Experimental results

## Al2O3 (isotropic average from single-crystal moduli, 1300 K)
Measured results
longitudinal speed of sound: 10.39 km/s

## TiO2 (P42/mnm, rutile, along a)
Measured results
longitudinal speed of sound: 7.982 km/s

## Co2SiO4 (isotropic average from elastic moduli, 500 K)
Measured results
longitudinal speed of sound: 6.93 km/s

## Nb3Ge (300 K)
Measured results
longitudinal speed of sound: 5.78 km/s

## Ni (along [111])
Measured results
longitudinal speed of sound: 6.47 km/s

## LiNbO3 (along 35° rotated Y)
Measured results
longitudinal speed of sound: 7.4 km/s

## CaMg(CO3)2 (trigonal, Hill average of single-crystal stiffnesses, 298 K)
Measured results
longitudinal speed of sound: 7.372 km/s

## SiO2 (β-quartz, along c, 853 K)
Measured results
longitudinal speed of sound: 6.61 km/s

## NaCl0.215Br0.785 (Fm-3m, rock salt, Hill average from single-crystal elastic constants, 300 K)
Measured results
longitudinal speed of sound: 3.52 km/s

## Na (solid, probably near melting point)
Measured results
longitudinal speed of sound: 3 km/s

## SiC (ceramic, sintered, 1673 K)
Measured results
longitudinal speed of sound: 11.47 km/s

## InSb (F-43m, zincblende, along [100])
Measured results
longitudinal speed of sound: 3.4 km/s

## CdTe (F-43m, zincblende, along [100])
Measured results
longitudinal speed of sound: 3.02 km/s

## CaAl2Si2O8 (polycrystal, anorthite, hot-isostatic-pressed, ambient pressure, 298 K)
Measured results
longitudinal speed of sound: 7.28 km/s

## Ni (isotropic material)
Measured results
longitudinal speed of sound: 5.8 km/s

## MgSiO3 (orthorhombic perovskite, direction given as direction cosines to a, b, c, along [0.0642 -0.9978 0.0134], 298 K)
Measured results
longitudinal speed of sound: 11.2 km/s

## CdS (along [100])
Measured results
longitudinal speed of sound: 4.17 km/s

## Na0.84Ca0.16Al1.16Si2.84O8 (plagioclase, along [110])
Measured results
longitudinal speed of sound: 6.81 km/s

## BaO (Fm-3m, rock salt, adiabatic, Hill average of single-crystal constants, 296 K)
Measured results
longitudinal speed of sound: 4.528 km/s

## CaMgSi2O6 (diopside, Hill average from single-crystal elastic constants, 298 K)
Measured results
longitudinal speed of sound: 7.859 km/s

## LiF (Fm-3m, rock salt, adiabatic, Hill average from single-crystal constants, 295 K)
Measured results
longitudinal speed of sound: 7.144 km/s

## PbCl2 (orthorhombic, isotropic Hill average from single-crystal elastic constants, 298 K)
Measured results
longitudinal speed of sound: 2.698 km/s

## MgO (Fm-3m, periclase, isotropic average from elastic moduli, 298 K)
Measured results
longitudinal speed of sound: 9.68 km/s

## Pd
Measured results
longitudinal speed of sound: 4.68 km/s